Experimental results

composition & method & formation enthalpy [kJ/mol] \\
\hline
TaSi2 (298 K) & experiment & -100 \\
TeCl4 (monoclinic) & experiment & -324 \\
PbO (Pbcm, massicot (yellow), 298.15 K) & experiment & -218.3 \\
Sr(OH)2 (evaluated value, derived via liquid data, 298.15 K) & experiment & -968.89 \\
MnS (alabandite, 298.15 K) & experiment & -213.8 \\
MgSO4 & experiment & -1263.6 \\
KNH2 (298 K) & experiment & -128.9 \\
Cr2O3 (298 K) & experiment & -1118 \\